[experimental] BiF3 (at 589 nm, only one index listed): refractive index = 1.86
[experimental] Ca2Fe(CN)6(H2O)12 (at 589 nm, triclinic, least principal value): refractive index = 1.57
[experimental] Ba2Al2O5(H2O)5 (at 589 nm, least principal value): refractive index = 1.642
[experimental] MgSiO3 (at 589 nm, enstatite (orthorhombic), least principal value): refractive index = 1.65
[experimental] Mg3Si4O10(OH)2 (at 589 nm, talc, single value): refractive index = 1.57
[experimental] CaMgSi2O6 (at 589 nm, diopside, natural crystal, about 6% Fe, greatest principal value): refractive index = 1.707
[experimental] LiNaSiO3 (at 589 nm, orthorhombic, least principal value): refractive index = 1.552
[experimental] PbO (at 671 nm, red, tetragonal, in the basal plane): refractive index = 2.665